Values from experiment

Task: give the experimental result for SiC (P63mc, 6H, donor, ground state, k1 site, for N).
Answer: defect level below the conduction band 138 meV

Task: give the experimental result for SiC (P63mc, 6H, donor, ground state, k2 site, for N).
Answer: defect level below the conduction band 142 meV

Q: What defect level below the conduction band has been measured for CdTe (donor, Cd site, for In)?
A: 14.5 meV.

Q: What defect level below the conduction band has been measured for Si (double donor, 0/+, isolated, ground state 1s(A1), for Se)?
A: 306.7 meV.

Q: What defect level below the conduction band has been measured for ZnSe (shallow donor, Zn site, 1s ground state, for Al)?
A: 26.3 meV.

Q: What defect level below the conduction band has been measured for SiC (F-43m, film, 3C, donor, substitutional N, approximate value, for N)?
A: 54 meV.

Q: What defect level below the conduction band has been measured for GaAs (donor, for Te)?
A: 5.892 meV.

Q: What defect level below the conduction band has been measured for ZnSe (interstitial donor, for Li)?
A: 26 meV.

Q: What defect level below the conduction band has been measured for GaP (donor, O on P site, low temperature, onset of bound-to-continuum excitation, for O)?
A: 897 meV.

Q: What defect level below the conduction band has been measured for Ge (substitutional donor, for As)?
A: 14.04 meV.

Q: What defect level below the conduction band has been measured for GaN (film, donor, from free hole-neutral donor recombination, for Si, 9 K)?
A: 34 meV.

Q: What defect level below the conduction band has been measured for Si (donor ionization energy, for P)?
A: 45 meV.

Q: What defect level below the conduction band has been measured for GaAs (donor, for S)?
A: 6 meV.

Task: give the experimental result for SiC (3C, donor, C site, for N).
Answer: defect level below the conduction band 53 meV

Q: What defect level below the conduction band has been measured for SiC (P63mc, 6H, donor, hexagonal site, for P)?
A: 80 meV.

Q: What defect level below the conduction band has been measured for Ga2O3 (film, 1.8e+17 carriers per cm³, β, donor, activation energy falls with doping, for Si)?
A: 31.2 meV.

Task: give the experimental result for Ga2O3 (C2/m, β, shallow donor, H-doped, Ga vacancy-hydrogen complex, for H).
Answer: defect level below the conduction band 20 meV

Task: give the experimental result for GaN (wurtzite, donor, activation energy, approximate, for Si).
Answer: defect level below the conduction band 20 meV

Task: give the experimental result for Ge (for Li).
Answer: defect level below the conduction band 9.9 meV

Q: What defect level below the conduction band has been measured for SnO2 (double donor, deeper level, for O vacancy)?
A: 140 meV.

Q: What defect level below the conduction band has been measured for GaAs (donor, III site, for C)?
A: 5.913 meV.

Q: What defect level below the conduction band has been measured for GaAs (donor, Ga site, for Si)?
A: 5.5 meV.

Task: give the experimental result for GaAs (donor, As site, for S).
Answer: defect level below the conduction band 6.1 meV

Q: What defect level below the conduction band has been measured for Ge (donor, for Sb)?
A: 10.19 meV.

Q: What defect level below the conduction band has been measured for GaN (P63mc, 2H, donor, shallowest reported, for Si, 300 K)?
A: 20 meV.

Q: What defect level below the conduction band has been measured for GaP (donor, interstitial with four Ga neighbours, associated with another defect, for Li)?
A: 86 meV.

Q: What defect level below the conduction band has been measured for GaP (donor, Ga site, for Si)?
A: 85 meV.

Task: give the experimental result for Si (donor, +/0, substitutional, for Bi).
Answer: defect level below the conduction band 70.6 meV

Task: give the experimental result for Si (donor, 100-300 keV proton-implanted and annealed, for hydrogen-associated shallow donor).
Answer: defect level below the conduction band 26 meV

Q: What defect level below the conduction band has been measured for GaAs (donor, III site, for Ge)?
A: 5.937 meV.

Q: What defect level below the conduction band has been measured for GaP (isoelectronic trap, electron binding energy, ground state, for N-N pair, NN4 (220))?
A: 18 meV.

Q: What defect level below the conduction band has been measured for GaP (donor, P site, thermal, extrapolated to infinite dilution, for Te)?
A: 94.7 meV.